Reported measurements

compound & method & quadrupole splitting [mm/s] \\
\hline
Cs2TeF4O (for Te, 80 K) & experiment & 9.5 \\